Measured properties

Na by measurement -> shear modulus 1.86 GPa
NaCl (Fm-3m, rock salt, Hill average of measured single-crystal constants, 295 K) by measurement -> shear modulus 14.69 GPa
CsCl (polycrystal, cubic, polycrystalline average calculated from single-crystal elastic data, 293 K) by measurement -> shear modulus 10 GPa
CaAl2Si2O8 (anorthite, Voigt-Reuss-Hill average, 298 K) by measurement -> shear modulus 39.9 GPa
CaO (Fm-3m, lime) by measurement -> shear modulus 76.1 GPa
U (polycrystal, γ-extruded, 298 K) by measurement -> shear modulus 82.7 GPa
Ti (P63/mmc, α, hcp, shear in (0002) plane, along [11-20], 298 K) by measurement -> shear modulus 46 GPa
Pt0.899Ir0.101 (673 K) by measurement -> shear modulus 68.1 GPa
Ge by measurement -> shear modulus 53 GPa
Ho (averaged experimental value referred to 0 K, 0 K) by measurement -> shear modulus 27.85 GPa
Cu by measurement -> shear modulus 44 GPa
H2O (ice) by measurement -> shear modulus 3.41 GPa